Values from experiment

GaP (n-type; average where reported values spread, with Al, 300 K) by measurement -> Schottky barrier for electrons 1.06 eV
ZnSe (n-type, with Al) by measurement -> Schottky barrier for electrons 0.63 eV
GaAs (n-type, NH4OH:H2O cleaned, contact annealed at 350 C, with Ni) by measurement -> Schottky barrier for electrons 0.83 eV
Ga2O3 ((010) face, β, with Pd, 300 K) by measurement -> Schottky barrier for electrons 1.28 eV
GaAs (approximate, after 350 C anneal, with Al) by measurement -> Schottky barrier for electrons 0.87 eV
GaN (n-type, Ga flux and anneal, with Pb) by measurement -> Schottky barrier for electrons 0.73 eV
SiC (P63mc, (0001) face, 4H, laterally homogeneous, image-force corrected, with Ni) by measurement -> Schottky barrier for electrons 1.6 eV
GaAs (sputtered contact, annealed at 350 C, heavily doped n-type, with Mo, 298 K) by measurement -> Schottky barrier for electrons 0.92 eV
Si ((100) face, n-type, with Pd) by measurement -> Schottky barrier for electrons 0.71 eV
GaN (NH3 vapor cleaned surface, with Pt) by measurement -> Schottky barrier for electrons 1.2 eV
SiC (4H, diode labelled 750 C, ideality factor 1.04, with Ti) by measurement -> Schottky barrier for electrons 1.33 eV
GaAs ((100) face, 5e+15 carriers per cm³, n-type, unchanged by anneals up to 350 C, with Au, 298 K) by measurement -> Schottky barrier for electrons 0.86 eV